composition & method & formation enthalpy [kJ/mol] \\
\hline
PbO2 (298 K) & experiment & -274.5 \\
NaHSeO3 (298 K) & experiment & -756 \\
MoCl4 & experiment & -479.5 \\
TlIO3 (298 K) & experiment & -267 \\